{"formula": "Cd0.04Zn0.96Te (main mode of mixed crystal, 293 K)", "source": "measured", "zone-centre TO phonon [cm⁻¹]": 177}
{"formula": "CdSe", "source": "measured", "zone-centre TO phonon [cm⁻¹]": 170}